BiSI (E perpendicular to c, in the basal plane) by measurement -> optical gap 1.6 eV
InAs (edge taken at absorption coefficient 10 cm-1, optical absorption edge, 300 K) by measurement -> optical gap 0.3 eV
AgCl (indirect exciton gap, low temperature) by measurement -> optical gap 3.2 eV
Cu3TiO4 (powder, Tauc plot with exponent 1/2, UV-Vis DRS Tauc plot) by measurement -> optical gap 2.1 eV
TiO2 (P42/mnm, film, rutile, direct Tauc plot, 1.1 um chemical bath film, 35 h deposition, Tauc plot) by measurement -> optical gap 3.1 eV
Sb2Se3 by measurement -> optical gap 1.1 eV
V3O5 (298 K) by measurement -> optical gap 0.6 eV
BaTiO3 (film, direct Tauc plot, UV-Vis transmittance) by measurement -> optical gap 3.6 eV
RuSe2 (298 K) by measurement -> optical gap 1.0 eV
CdTe (film, direct allowed transition, Tauc plot) by measurement -> optical gap 1.5 eV
CdTe (film, direct, polycrystalline slurry-coated film, Tauc plot from reflectance) by measurement -> optical gap 1.5 eV
TiO2 (P42/mnm, rutile, main absorption edge, wavelength-modulated optical absorption, 1.6 K) by measurement -> optical gap 3.0 eV
CuGaSe2 (300 K) by measurement -> optical gap 1.6 eV
ZnO (P63mc, film, wurtzite, direct allowed, as-deposited RF sputtered, Tauc plot) by measurement -> optical gap 3.1 eV
Si (amorphous, film, cubic-law plot, (E alpha n)^1/3 extrapolation, low-pressure CVD film, spectroscopic ellipsometry) by measurement -> optical gap 1.4 eV
Cs3Bi2Br9 (powder, ball-milled or ground powder, micrometre-sized particles, diffuse reflectance Tauc plot) by measurement -> optical gap 2.5 eV